Experimental results

## Pu (ε, body-centred cubic, 773 K)
Lab-measured results
density: 16.48 g/cm³

## PuRu2 (Fd-3m, Cu2Mg type, Pu-rich)
Lab-measured results
density: 14.06 g/cm³

## V (293 K)
Lab-measured results
density: 6.099 g/cm³

## K2MgCa2(SO4)4(H2O)2 (polyhalite)
Lab-measured results
density: 2.7 g/cm³

## Sn (beta)
Lab-measured results
density: 7.2 g/cm³

## BeO
Lab-measured results
density: 3.016 g/cm³

## Ca4Al6SO16 (cubic)
Lab-measured results
density: 2.61 g/cm³

## CdI2 (α)
Lab-measured results
density: 5.67 g/cm³

## TaSe2 (4Ha)
Lab-measured results
density: 8.665 g/cm³

## Ag1.55Cu0.45S (cubic, form I, 573 K)
Lab-measured results
density: 6.635 g/cm³

## VB2 (hexagonal, theoretical density)
Lab-measured results
density: 5.1 g/cm³

## CoF3 (rhombohedral)
Lab-measured results
density: 3.88 g/cm³

## AlO(OH) (α)
Lab-measured results
density: 3.35 g/cm³

## FeSi (cubic)
Lab-measured results
density: 6.09 g/cm³

## RuP2
Lab-measured results
density: 6.261 g/cm³

## Y3Al5O12 (Nd-doped, 1.4e20 cm-3, 294 K)
Lab-measured results
density: 4.554 g/cm³